Experimental results

## KC8 (in the basal plane)
Measured results
plasma energy: 4.6 eV